Laboratory data

compound, source, unit cell
"Ca10(SiO4)3(SO4)3Cl2 (chlorellestadite, hexagonal, along c)", lab-measured, c = 6.85 Å